| formula | isomer shift [mm/s], measured |
|---|---|
| FeOOH (lepidocrocite, vs α-Fe, for Fe, 298 K) | 0.38 |
| Na2MnFeF7 (relative to 57Co-Pd, two Fe sites unresolved, for Fe, 297 K) | 0.26 |
| Ca3Fe1.8Al0.1Sn0.1Si3O12 (garnet, against SnO2; octahedral Sn4+, for Sn, 298 K) | -0.14 |
| NaSbClF3(H2O) (relative to InSb, for Sb) | -3.8 |
| SbI3 (relative to 121Sb in SnO2, for Sb, 77 K) | -16 |
| Sn (α, 119Sn, against BaSnO3 at 300 K, for Sn) | 2 |
| Cu5FeS4 (bornite, relative to metallic iron, for Fe, 300 K) | 0.38 |
| FeCl2(NH3)6 (relative to iron metal, for Fe, 298 K) | 1 |
| Fe2W (P63/mmc, C14, relative to alpha-Fe, for Fe, 298 K) | -0.25 |
| Fe0.9Ir0.1 (193Ir 139 keV line, against 193Os/Os source, for Ir, 4.2 K) | -0.004 |
| FePO4(H2O)2 (strengite, Fe3+, first sample, doublet of 68% area, relative to room-temperature alpha-Fe, for Fe) | 0.42 |
| K2SeO4SbF3 (relative to InSb, for Sb) | -4.7 |
| Fe2(SO4)3(H2O)6 (against 310 stainless steel, for Fe, 298 K) | 0.52 |
| Rb2SbF5 (relative to InSb, for Sb) | -3.7 |
| GeS2 (amorphous, site B (I bonded to S), dilute 129I probe from Te parent, relative to Na129I, for I) | 1.3 |
| Sn (β, relative to BaSnO3, 4a site, for Sn, 298 K) | 2.6 |
| Fe2(SO4)3 (against iron in stainless steel, for Fe) | 0.53 |
| I2 (against Zn129mTe source, for I, 100 K) | 0.82 |
| ErRh1.1Sn3.6 (relative to CaSnO3, Sn(1) site, for Sn, 77 K) | 1.5 |
| SnS (relative to grey Sn, for Sn) | 1.3 |
| Fe(NO3)2(NH3)6 (relative to iron metal, for Fe, 100 K) | 1.2 |
| UO2 (238U, against 242PuO2 source, for U, 4.2 K) | 2 |
| Fe2O3 (R-3c, powder, α, against sodium nitroprusside; annealed at 923 K, for Fe, 298 K) | 0.53 |
| CrSbO4 (relative to BaSnO3 source, for Sb, 4.2 K) | -0.19 |
| Na3H2IO6 (127I, relative to I-, for I) | 0.86 |
| CaMg2.3Al0.7Fe0.1Al2.7Si1.2O10(OH)2 (mica, against Fe metal; tetrahedral Fe3+, 70% of area, for Fe, 298 K) | 0.28 |
| Li7Sn3 (relative to BaSnO3, two other 2e sites, for Sn, 298 K) | 1.9 |
| Mg2Al3.8Fe0.2Si5O18 (cordierite, relative to metallic iron; Fe2+ doublet, hydrothermally grown, nominal composition, for Fe, 298 K) | 1.2 |
| AuCN (relative to 197Pt/Pt source, for Au, 4.2 K) | 2.4 |
| Fe2.34Mg0.49O4 (powder, maghemite, relative to alpha-Fe, octahedral B site, for Fe, 20 K) | 0.46 |
| Fe2.83O4 (against metallic Fe; Fe2+ B site, for Fe, 77 K) | 0.78 |
| Fe3O4 (magnetite, relative to alpha-Fe; sextet with 46 T field, for Fe, 297 K) | 0.67 |